Values from experiment

## Ca5(SiO4)2(SO4) (ternesite, setting with c < a < b)
Experimental results
unit cell: b = 15.41 Å

## Ta6Co16Ge7 (Fm-3m, Mg6Cu16Si7 type)
Experimental results
unit cell: a = 11.42 Å

## PbTe (Fm-3m, NaCl structure)
Experimental results
unit cell: a = 6.46 Å

## Fe2N (TiCu3 family, orthorhombic)
Experimental results
unit cell: a = 5.51 Å

## Pb3Bi2S6 (xilingolite, monoclinic, natural mineral)
Experimental results
unit cell: c = 20.68 Å

## TbNi9In2 (P4/mbm, YNi9In2 type)
Experimental results
unit cell: a = 8.21 Å, c = 4.82 Å

## CrFe4
Experimental results
unit cell: a = 2.87 Å

## TiCr2 (P63/mmc, C14)
Experimental results
unit cell: a = 4.93 Å

## B2O3 (boron oxide-II, high-pressure form, Ccm21 setting)
Experimental results
unit cell: a = 4.61 Å, b = 7.8 Å, c = 4.13 Å

## LaMnO3 (powder, orthorhombic perovskite, doubled monoclinic pseudo-cell (a = c), 11% of Mn as Mn4+, 298 K)
Experimental results
unit cell: a = 7.87 Å, b = 7.74 Å, c = 7.87 Å

## Dy2Cu(SO4)2(OH)4
Experimental results
unit cell: a = 6.3 Å, b = 6.66 Å, c = 10.72 Å

## La(Mg0.5Ir0.5)O3 (perovskite type)
Experimental results
unit cell: a = 7.92 Å

## TiCl4 (monoclinic)
Experimental results
unit cell: a = 9.7 Å, b = 6.48 Å, c = 9.75 Å

## VPd3 (I4/mmm, TiAl3 type (DO22))
Experimental results
unit cell: a = 3.85 Å

## Pd4Al3Si (P213, B20)
Experimental results
unit cell: a = 4.84 Å

## Sm3Si3Al3O12N2 (P321, powder, U-phase, nominal composition, slightly variable)
Experimental results
unit cell: a = 7.92 Å, c = 4.86 Å